composition, source, ferroelectric Curie temperature [°C]
"BaTiO3 (ceramic, 0.5 wt% Yb additive)", measured, 126
"Bi3ErTi3O12 (film, bismuth-layered perovskite, at 1 MHz, diffuse transition)", measured, 335
"Pb3MgNb2O9 (ceramic, perovskite, relaxor, diffuse transition)", measured, -10
"Gd2(MoO4)3 (approximate, ferroelectric-ferroelastic transition)", measured, 160
"KNbO3 (tetragonal, approximate)", measured, 410
LiNaSr4Nb10O30, measured, 260
"(PbIn0.5Nb0.5O3)0.63(PbTiO3)0.37 (approximate, morphotropic phase boundary composition)", measured, 320
"BaTiO3 (ceramic, approximate, dielectric peak)", measured, 120
"AgNa(NO2)2 (Fdd2, II)", measured, 38
Bi3.6Gd0.4Ti3O12 (ceramic), measured, 584
"(PbCo0.3333Nb0.6667O3)0.67(PbTiO3)0.33 (approximate, morphotropic phase boundary composition)", measured, 250
"K0.475Na0.475Li0.05Nb0.95Ta0.05O3 (ceramic, perovskite)", measured, 430
"BaTiO3 (ceramic, solid-state powder, grain size 7.1 um)", measured, 124
NaBa2Nb5O15 (tungsten bronze), measured, 590
"BaTiO3 (tetragonal, approximate; tetragonal to cubic)", measured, 120
Ba0.14K0.4Bi0.44TiO3 (ceramic), measured, 290
"K0.49Na0.5Bi0.01Nb0.98Ti0.02O3 (ceramic, KNN with 2% BNT, morphotropic composition)", measured, 395
"BaTiO3 (tetragonal perovskite, tetragonal to cubic)", measured, 120
BaTiO3 (reference value for pure material), measured, 130
"(K0.485Na0.485Li0.03)(Nb0.80Ta0.20)O3 (ceramic, tetragonal perovskite)", measured, 323
"Bi0.3Pb0.7In0.3Ti0.7O3 (tetragonal perovskite, 1-3 mol% BaTiO3 added, from dielectric temperature behaviour)", measured, 570
"Ba0.94Ca0.06TiO3 (ceramic, 3 at.% Li-doped, at 100 kHz, on heating, approximate)", measured, 130
"Sr2Bi4Ti5O18 (ceramic, sol-gel, sintered at 1050 C, 94% dense)", measured, 259
"Pr2(MoO4)3 (β′, β′-β transition, metastable phase)", measured, 235